Experimental results

composition	refractive index (measured)
SiC (P63mc, at 589 nm, 4H, in the basal plane)	2.6588
MgSiO3 (at 589 nm, orthopyroxene (enstatite), least principal value)	1.65
Ca1.344Mn1.284Fe0.44Al1.932Si3O12 (at 589 nm, garnet, natural grossular-spessartine solid solution)	1.78
NH4NiPO4(H2O)6 (at 589 nm, least principal value)	1.522
SiO2 (amorphous, at 587.6 nm, fused silica, dry, dried soot, Type IIIb)	1.4585
S (Fddd, at 589 nm, alpha orthorhombic, greatest principal value, 298 K)	2.2454
Mg3Mn3B2O10 (P21/m, at 589 nm, pinakiolite, middle principal value)	2.05
Ba2NaNb5O15 (at 1060 nm, along a)	2.263